Measurements on Si (intrinsic, high purity, 298 K) yield an electron mobility of 1300 cm²/(V s).
Measurements on GaAs (F-43m, 3.7e+06 carriers per cm³, zincblende, undoped semi-insulating, from mixed conduction analysis, Hall, 298 K) yield an electron mobility of 3970 cm²/(V s).
Measurements on C (graphene, epitaxial graphene on C-face SiC, n-type, sheet density 1.27e12 cm^-2, best sample, 300 K) yield an electron mobility of 15000 cm²/(V s).
By experiment, one obtains for PbS (purest material, drift, 300 K) an electron mobility of 600 cm²/(V s).
By experiment, one obtains for In2O3 (film, 8e+19 carriers per cm³, Zr-doped, approximate) an electron mobility of 170 cm²/(V s).
Measurements on Hg0.8Cd0.2Te (F-43m, zincblende, approximate, 300 K) yield an electron mobility of 10000 cm²/(V s).
By experiment, one obtains for GaAs (Cr-doped, 300 K) an electron mobility of 5800 cm²/(V s).
By experiment, one obtains for Ba7.77Al15.16Si31.07 (polycrystal, 9.7e+20 carriers per cm³, clathrate, n-type, Hall, 298 K) an electron mobility of 7.4 cm²/(V s).
By experiment, one obtains for GaN (film, 2e+18 carriers per cm³, Si-doped, in the basal plane, Hall, 300 K) an electron mobility of 254 cm²/(V s).
Measurements on Ga0.47In0.53As (film, n-type, LPE-grown, 300 K) yield an electron mobility of 13800 cm²/(V s).
Measurements on Si (Fd-3m, diamond, near-intrinsic, drift, 300 K) yield an electron mobility of 1450 cm²/(V s).
Measurements on Si (lightly doped n-type, 298 K) yield an electron mobility of 1350 cm²/(V s).
By experiment, one obtains for ZnSb an electron mobility of 60 cm²/(V s).
By experiment, one obtains for Bi2Te3 (film, 2.5e+21 carriers per cm³, sputtered columnar-structure film, 298 K) an electron mobility of 7.5 cm²/(V s).
Measurements on Fe0.58Cu0.42Cr2S4 (Fd-3m, 2.3e+20 carriers per cm³, spinel, Hall, 78 K) yield an electron mobility of 4.2 cm²/(V s).
By experiment, one obtains for GaSb (majority carrier, lightly doped, 300 K) an electron mobility of 5000 cm²/(V s).
By experiment, one obtains for Fe3O4 (film, 5.6e+21 carriers per cm³, effective, 40 nm patterned epitaxial film, slope at 30 T, Hall, 150 K) an electron mobility of 0.023 cm²/(V s).
Measurements on CdSe (polycrystal and single-crystal material, 300 K) yield an electron mobility of 660 cm²/(V s).
Measurements on Si (crystalline) yield an electron mobility of 1400 cm²/(V s).
By experiment, one obtains for Pb0.87Sn0.13Te (1.4e+17 carriers per cm³, n-type, Hall, 4.2 K) an electron mobility of 780000 cm²/(V s).
Measurements on ZnO (film, 5.9e+20 carriers per cm³, Al-doped, 2 wt% Al2O3, sputtered in Ar) yield an electron mobility of 25 cm²/(V s).
Measurements on GaN (1e+19 carriers per cm³, n-type, approximate, 298 K) yield an electron mobility of 100 cm²/(V s).
By experiment, one obtains for ZnS (high purity, 300 K) an electron mobility of 180 cm²/(V s).
Measurements on Y3Fe5O12 (1273 K) yield an electron mobility of 0.014 cm²/(V s).